Laboratory data

Al (commercial capacitor foil) | measured | resistivity 2.82 μΩ cm
Hf (hcp, 293 K) | measured | resistivity 35.1 μΩ cm
Ni80Fe20 (film, electrodeposited permalloy) | measured | resistivity 20 μΩ cm
TaC0.40 (β (hexagonal Ta2C)) | measured | resistivity 138.5 μΩ cm
Cu (320 K) | measured | resistivity 1.94 μΩ cm
Cu0.7561Au0.2439 (350 K) | measured | resistivity 11.6 μΩ cm
Cu (conductivity, rod, 291 K) | measured | resistivity 1.75 μΩ cm
Fe (nominally pure) | measured | resistivity 10 μΩ cm